Laboratory data

compound & method & bond length [Å] \\
\hline
Li2RuF6 (for Ru-F) & experiment & 1.92 \\
La2CuO4 (for Cu-O) & experiment & 1.89 \\
NaF (six-coordinate structure, for Na-F) & experiment & 2.32 \\
CaWO4 (I41/a, scheelite, longer of two Ca-O distances, for Ca-O) & experiment & 2.481 \\